Laboratory data

formula & method & melting point [°C] \\
\hline
MgTiO3 & experiment & 1630 \\
Na2Cr2O7 & experiment & 360 \\
P2O5 & experiment & 560 \\
CdSe (hexagonal) & experiment & 1264 \\
CoSb (approximate) & experiment & 1193 \\
FeAl (Pm-3m, B2, incongruent, peritectic) & experiment & 1310 \\
HPO2F2 & experiment & -96.5 \\
Co2Ge & experiment & 1200 \\
PbSe (rock salt) & experiment & 1065 \\
GeI4 (cubic) & experiment & 144 \\
KBr (cubic) & experiment & 741.8 \\
H2SiCl2 & experiment & -122 \\
Na2Ge4O9 (congruent) & experiment & 1080 \\
H2O2 (solid) & experiment & -0.461 \\
Na2ZrSiO5 (incongruent) & experiment & 1477 \\
MgCl2(H2O)12 & experiment & -16.4 \\